Gd0.91Pr0.09 (hcp, saturation moment, field along easy b-axis, along b) | measured | saturation moment per atom 6.63 μB
MnBi | measured | saturation moment per atom 1.92 μB
SmNi3FeB | measured | saturation moment per atom 0.183 μB
Zn0.7Ge0.3Ni0.6Fe1.4O4 (spinel, 77 K) | measured | saturation moment per atom 0.413 μB